Task: give the experimental result for Zn2(AsO4)(OH) (adamite, natural, Mapimi).
Answer: unit cell a = 8.3 Å, b = 8.51 Å, c = 6.04 Å

Task: give the experimental result for Pd8Sb2.5As0.5 (mertieite-II).
Answer: unit cell a = 7.55 Å, c = 43.18 Å

Task: give the experimental result for NaTe3 (P-3c1).
Answer: unit cell a = 9.03 Å, c = 21.93 Å

Q: What unit cell has been measured for Co(OH)2 (α, hexagonal)?
A: a = 3.1 Å, c = 8 Å.

Q: What unit cell has been measured for B2Se3 (monoclinic, 300 K)?
A: a = 4.06 Å, b = 38.6 Å, c = 10.43 Å.

Q: What unit cell has been measured for Ba0.75Ca0.25TiO3 (P4mm, ceramic, tetragonal perovskite, sintered at 1400 C)?
A: a = 3.96 Å, c = 4 Å.

Task: give the experimental result for Al2(SO4)3(H2O)14 (meta-alunogen).
Answer: unit cell a = 12.25 Å, b = 13.95 Å, c = 15.95 Å

Task: give the experimental result for Na2SiO3(H2O)9 (orthorhombic).
Answer: unit cell a = 11.74 Å, b = 17.03 Å, c = 11.6 Å